Measured properties

CsF (at 589.3 nm) by measurement -> refractive index 1.5